Reported measurements

## Fe2.8Ti0.2O4 (Fd-3m, inverse spinel, A1g Raman mode)
Measured results
highest zone-centre phonon: 664 cm⁻¹

## GaN (P63mc, wurtzite, E1 LO)
Measured results
highest zone-centre phonon: 746 cm⁻¹

## AlAs (F-43m, film, zinc blende, LO, 0.5 um layer on GaAs, 37 K)
Measured results
highest zone-centre phonon: 404 cm⁻¹

## NdB6 (Pm-3m, A1g mode)
Measured results
highest zone-centre phonon: 1270 cm⁻¹

## CdSiP2 (I-42d, chalcopyrite, LO, Gamma5 symmetry, 298 K)
Measured results
highest zone-centre phonon: 512 cm⁻¹

## TiS3 (Ag diatomic S-S stretch)
Measured results
highest zone-centre phonon: 559 cm⁻¹

## CoSb3 (Im-3, skutterudite, highest infrared-active F_u mode)
Measured results
highest zone-centre phonon: 275 cm⁻¹

## GaSe (P-6m2, ε, A1', highest Raman-active mode, 298 K)
Measured results
highest zone-centre phonon: 308 cm⁻¹

## GaN (P63mc, film, wurtzite, E1(LO), Mg-doped, on sapphire)
Measured results
highest zone-centre phonon: 744 cm⁻¹